Experiments find that Ge (intrinsic, lattice-limited, 300 K) has an electron mobility of 3900 cm²/(V s). Experiments find that InSb (highest reported, donor concentration 8e12 cm-3, 77 K) has an electron mobility of 1100000 cm²/(V s). Experiment gives PbS (high purity, 300 K) an electron mobility of 575 cm²/(V s). Experiment gives InP (n-type, Hall, 298 K) an electron mobility of 4000 cm²/(V s). Experiments find that GaN (bulk, not 2DEG) has an electron mobility of 1000 cm²/(V s). Experiments find that GaSb (low-field) has an electron mobility of 3750 cm²/(V s). Experiment gives ZnO (film, 7.5e+20 carriers per cm³, heavily Ga-doped (GZO), RF sputtered on quartz) an electron mobility of 8.7 cm²/(V s). Experiment gives InSb an electron mobility of 85000 cm²/(V s). Experiment gives CdS0.68Te0.32 (film, n-type, co-sputtered, Hall) an electron mobility of 1.76 cm²/(V s). Experiment gives GaP (maximum (intrinsic or purest) value, 300 K) an electron mobility of 160 cm²/(V s). Experiment gives GaAs (1.6e+16 carriers per cm³, n-type, compensated, neutron-transmutation doped, annealed 830 C, Hall, 298 K) an electron mobility of 1251 cm²/(V s). Experiments find that InSb (77 K) has an electron mobility of 600000 cm²/(V s).